formula	bond length (measured) [Å]
Ca19MgNa2(PO4)14 (R3c, powder, mean over 6-coordinated Mg site, shared with Ca, for Mg-O)	2.2196
ZnSb (for Sb-Sb)	2.81
BaCo2(PO4)2 (O bonded to Ba, for P-O)	1.51
BaS4O6(H2O)2 (one terminal S-SO3 bond, for S-S)	2.1
CaSi9Al3ON15 (α'-sialon, average over neighbours, for Ca-N)	2.59
TiAs (for Ti-As)	2.6
Mg2SiO4 (Pnma, α (olivine), average metal-oxygen distance, for Mg-O)	2.112
MgNi2 (P63/mmc, MgNi2 type, for Mg-Mg)	2.95
K2MoOCl5 (Pnma, for Mo-O)	1.61
NbS3 (distorted ZrSe3 type, S2 anion pair, for S-S)	2.05
Sn (β, white, tetragonal, for Sn-Sn)	3.022
Bi (rhombohedral, shorter of two distances, stated as at the melting point, for Bi-Bi)	3.09
Cs2As2F10O (As(1) to bridging O, for As-O)	1.77
CaCu3Ge4O12 (Im-3, CaCu3Mn4O12 type, shortest of three Cu-O sets, for Cu-O)	1.96
TbBr (for Tb-Tb)	3.84
Bi2Se3 (shorter of two intralayer bonds, for Bi-Se)	2.86
K2Bi8Se13 (axial bond of BiSe5 square pyramid, for Bi-Se)	2.704
UAsSe (P4/nmm, PbFCl type, for As-As)	2.815
TlSbSe2 (film, oP8, for Sb-Tl)	3.07
Mn5Si3 (P63/mcm, Mn5Si3 type, Mn1-Mn1 chains, for Mn-Mn, along c)	2.407
Zr70Pd30 (icosahedral quasicrystal, for Zr-Zr)	3.26
BaFe12O19 (P63/mmc, magnetoplumbite, octahedral Fe(4)-O(3), for Fe-O)	2.06
B4C (within icosahedra, for B-B)	1.789
Ru(NH3)6(BF4)3 (mean metal-ammonia distance, for Ru-N)	2.104
CaCO3 (R-3c, calcite, for Ca-O)	2.35
Sr2MgH6 (for Mg-H)	2.03
YBa2Cu3O7 (orthorhombic, chain Cu1 to O4, for Cu-O)	1.84
VOSO4 (β, short vanadyl V=O bond, for V-O)	1.594
Nb2O5 (P2/m, H (alpha), tetrahedral Nb site, for Nb-O)	1.826
Mg (P63/mmc, hcp, for Mg-Mg, 300 K)	3.19
CsH3(SeO3)2 (P-1, phase I, Se(1)-O(3), for Se-O, 298 K)	1.688
Co2SiO4 (Pnma, olivine, mean of M(2) octahedron, for Co-O)	2.142